Values from experiment

composition	linear thermal expansion coefficient (experimental) [10⁻⁶/K]
ThO2 (ceramic, 293 to 773 K)	8.4